Experimental results

When As8S9 (P2/c, at 625 nm, alacranite, R2, higher of two polarisations) is measured, the reflectance is 14.9 %.
Researchers measured Co (at 476.8 nm, in the basal plane) and found that its reflectance is 60.5 %.